Experimental results

formula, source, cohesive energy [eV per atom]
Al (0 K), experimental, 3.2